Measured properties

Experiments find that Nb (Im-3m, bcc, 99.95% pure, 273 K) has a thermal conductivity of 52.3 W/(m K).
Experiment gives BN (ceramic, parallel to pressing direction, 2.08 g/cm3, contains 6% B2O3, 973 K) a thermal conductivity of 16.3 W/(m K).
Experiment gives LiF (76 K) a thermal conductivity of 135 W/(m K).
Experiments find that BeO (1473 K) has a thermal conductivity of 17.42 W/(m K).
Experiments find that Mg (solid at melting point, 924 K) has a thermal conductivity of 145 W/(m K).
Experiment gives ZnO (573 K) a thermal conductivity of 15 W/(m K).
Experiments find that Pd (600 K) has a thermal conductivity of 79.6 W/(m K).
Experiments find that TiC0.95 (295 K) has a thermal conductivity of 24 W/(m K).
Experiment gives MgO (ceramic, 1973 K) a thermal conductivity of 9.2 W/(m K).
Experiments find that Ag0.48Au0.52 (298 K) has a thermal conductivity of 63.6 W/(m K).
Experiments find that Al (700 K) has a thermal conductivity of 224.4 W/(m K).
Experiment gives Cu (Fm-3m, fcc, commercial purity (Cu-ETP, -FRHC, -OF), 573 K) a thermal conductivity of 377 W/(m K).
Experiment gives K (273 K) a thermal conductivity of 109 W/(m K).
Experiments find that ThO2 (Fm-3m, thorianite, fluorite type) has a thermal conductivity of 14.19 W/(m K).
Experiments find that LiIO3 (in the basal plane, 300 K) has a thermal conductivity of 1.27 W/(m K).
Experiments find that Cu (Fm-3m, at the melting point) has a thermal conductivity of 330 W/(m K).